By experiment, one obtains for Co (for Co-Co) a bond length of 2.501 Å.
Measurements on W (Im-3m, bcc (α), for W-W) yield a bond length of 2.735 Å.
By experiment, one obtains for BiOF (P4/nmm, PbFCl type, for Bi-O) a bond length of 2.27 Å.
By experiment, one obtains for AgF (Fm-3m, NaCl type (B1), for Ag-F) a bond length of 2.465 Å.
By experiment, one obtains for LaGaO3 (perovskite, for Ga-O) a bond length of 1.95 Å.
Measurements on S (orthorhombic, for S-S) yield a bond length of 2.05 Å.
Measurements on Mg28Ge10O48 (Pbam, Mg(4)-O(5), for Mg-O) yield a bond length of 2.273 Å.
By experiment, one obtains for La (hexagonal, for La-La) a bond length of 3.72 Å.
Measurements on Nd2(SO4)3(H2O)8 (to O(3), one of eight Nd-O, for Nd-O) yield a bond length of 2.434 Å.
Measurements on NH4Cl (CsCl type, ammonium to chloride centre distance, for N-Cl) yield a bond length of 3.35 Å.
Measurements on KSrBP2O8 (I-42d, terminal P-O(1) bond, for P-O) yield a bond length of 1.478 Å.
By experiment, one obtains for SbPO4 (P21/m, shortest of the Sb-O bonds, for Sb-O) a bond length of 1.983 Å.